The band gap is 0 eV for CePt3Si and 0.5 eV for B6Si.